Sr2MnWO6 (P21/c, double perovskite) | lab-measured | Néel temperature 14 K
UO2 (Fm-3m, fluorite) | lab-measured | Néel temperature 30.5 K
YCrO3 | lab-measured | Néel temperature 140.6 K
Mn2O3 (α) | lab-measured | Néel temperature 79 K
PrBa2Cu3O7 (rare-earth sublattice ordering, oxygen-rich) | lab-measured | Néel temperature 17 K
GdCuGe (P6/mmm, AlB2 type) | lab-measured | Néel temperature 16 K
CaFe2As2 (on cooling, simultaneous with structural transition) | lab-measured | Néel temperature 172.5 K
FeGe (cubic, helimagnetic ordering (long-period helix)) | lab-measured | Néel temperature 278.7 K
DyBa2Cu3O6.1 (powder, Dy sublattice ordering, approximate) | lab-measured | Néel temperature 0.9 K
LaVO3 (Pnma, orthorhombic perovskite) | lab-measured | Néel temperature 145 K
TbAu2Si2 | lab-measured | Néel temperature 14 K
CeAl | lab-measured | Néel temperature 9.5 K
CePt2In7 | lab-measured | Néel temperature 5.2 K
CuSeO4(H2O)5 (Cu chain sublattice at (0,0,0), ordering in applied field) | lab-measured | Néel temperature 0.125 K
CrSb (P63/mmc, NiAs type) | lab-measured | Néel temperature 718 K
TmMnO3 (P63cm, hexagonal, Mn spin order) | lab-measured | Néel temperature 84 K